Reported measurements

When BaBr2(H2O)2 (at 589 nm, greatest principal value, 298 K) is measured, the refractive index is 1.744.